Reported measurements

Experiments find that Se (trigonal, 300 K) has an elastic constant C33 of 74.1 GPa.

Experiments find that C (graphite, along c) has an elastic constant C33 of 36 GPa.

Experiments find that Ag3AsS3 (trigonal, 298 K) has an elastic constant C33 of 36.4 GPa.

Experiment gives Al2O3 (1800 K) an elastic constant C33 of 432.5 GPa.

Experiment gives CaWO4 (scheelite, 298 K) an elastic constant C33 of 125 GPa.

Experiment gives SiC (P63mc, 6H) an elastic constant C33 of 550 GPa.

Experiments find that MgSiO3 (orthorhombic perovskite, orthorhombic axes, Pbnm setting, 298 K) has an elastic constant C33 of 435 GPa.

Experiment gives Al2O3 (rhombohedral) an elastic constant C33 of 502 GPa.